| Compound | Gap (eV) |
|---|---|
| Pb2Nb2Se4O15 | 3.15 |
| AgCrO2 | 1.68 |